Measured properties

Mo2N (zero porosity, 293 K) | measured | thermal conductivity 17.9 W/(m K)
Pd (273 to 373 K) | measured | thermal conductivity 69.5 W/(m K)
Pt0.798Ir0.202 | measured | thermal conductivity 18 W/(m K)
Al2O3 (ceramic, 99+ wt% commercial sintered alumina, specific density 3.87, 673 K) | measured | thermal conductivity 12.4 W/(m K)
MgB2 (4.2 K) | measured | thermal conductivity 0.3 W/(m K)
Al6Si2O13 (mullite, approximate, 293 K) | measured | thermal conductivity 6.96 W/(m K)
Fe3Al2(SiO4)3 (almandine, 293 K) | measured | thermal conductivity 3.31 W/(m K)
Tl (polycrystal, 400 K) | measured | thermal conductivity 44 W/(m K)
Tl (superconducting state, typical, depends on purity, 0.2 K) | measured | thermal conductivity 0.06 W/(m K)
Cu (pure, 573 K) | measured | thermal conductivity 367 W/(m K)
C (polycrystal, graphite, pyrolytic graphite, along c, 1366 K) | measured | thermal conductivity 1 W/(m K)
(LaS)1.083NbS2 (polycrystal, misfit-layered, lattice part, textured polycrystal, nominal composition, in the basal plane, 950 K) | measured | thermal conductivity 1.2 W/(m K)
Nb (200 K) | measured | thermal conductivity 53 W/(m K)
Si3N4 (ceramic, 298 K) | measured | thermal conductivity 30 W/(m K)
Yb0.12Y2.88Al5O12 (201 K) | measured | thermal conductivity 11.8 W/(m K)
Ta (293 K) | measured | thermal conductivity 54.43 W/(m K)